Laboratory data

composition	activation energy of diffusion (measured) [kJ/mol]
Au (for Au)	172
CuAl (film, η2, from interdiffusion in Cu-Al thin-film double layers, for Cu, 433 to 523 K)	106
Mg (for Cd, along c, 733 to 898 K)	140.7
Al (for Al, 403 to 473 K)	123.5
Cu0.714Ni0.286 (polycrystal, for Zn, 1143 to 1353 K)	226.5
Li (polycrystal, for Zn, 330 to 446 K)	54.34
TiCuH1.41 (amorphous, for H)	40
H1.7MoO3 (red monoclinic, approximate value, x about 1.7, for H)	22
Al0.9294Zn0.0706 (polycrystal, for Zn, 585 to 782 K)	112.46
Ge (for Ga)	297
Cu0.335Zn0.665 (γ, chemical interdiffusion coefficient, for Zn, 798 to 923 K)	64.1
U (γ, for U, 1050 to 1300 K)	113